| composition | melting point [°C], measured |
|---|---|
| Fe2SiO4 (fayalite, congruent, in equilibrium with metallic iron) | 1208 |
| UCl2F2 (incongruent) | 460 |
| WC | 2900 |
| S2F10 | -53 |
| Ca2Al0.54Mg0.73Si1.73O7 (minimum melting point of solid solution series) | 1390 |
| Br (solid) | -7.2 |
| LaCl3(H2O)7 | 92 |
| NO (solid) | -163 |